[lab-measured] BaTiO3 (perovskite, approximate): band gap = 3.2 eV
[lab-measured] CsCl (Pm-3m, CsCl type, mostly low-temperature values): band gap = 8.3 eV
[lab-measured] Mg3Sb2: band gap = 0.8 eV
[lab-measured] Sb2S3 (298 K): band gap = 1.7 eV
[lab-measured] InSb (intrinsic): band gap = 0.18 eV
[lab-measured] CuBr (direct): band gap = 3.08 eV
[lab-measured] CdS (hexagonal (C6v), direct): band gap = 2.58 eV
[lab-measured] InAs (polycrystal, direct, n = 5e16 to 2.5e18 cm-3, photoconductivity, 210 K): band gap = 0.36 eV
[lab-measured] CuAlS2 (I-42d, chalcopyrite): band gap = 3.46 eV
[lab-measured] InAs0.35Sb0.65 (direct, approximate, minimum-gap composition x ~0.65, 298 K): band gap = 0.1 eV
[lab-measured] ZnS (cubic, 300 K): band gap = 3.58 eV
[lab-measured] MnTe (hexagonal): band gap = 1.3 eV